Measured properties

- GaAs0.75Sb0.25 (film, photoemission, 300 K): band gap (experimental) 1.08 eV
- GaFeO3 (approximate value): band gap (experimental) 2.3 eV
- Mg0.34Zn0.66O (film, epitaxial PLD film on c-plane sapphire): band gap (experimental) 4.05 eV
- K3Ga3Ge6.17Sn0.83Se20 (monoclinic): band gap (experimental) 2.02 eV
- BaCdGeS4 (orthorhombic): band gap (experimental) 2.58 eV
- ZnSe (film, In-doped n-type, reactively sputtered): band gap (experimental) 2.7 eV
- GaSb (F-43m, zincblende, 0 K): band gap (experimental) 0.82 eV
- CdS (bulk (large) crystals): band gap (experimental) 2.42 eV
- CdSe: band gap (experimental) 1.76 eV
- GaN (undoped, 298 K): band gap (experimental) 3.44 eV
- AlAs (indirect, 300 K): band gap (experimental) 2.14 eV
- CuGaSe2: band gap (experimental) 1.69 eV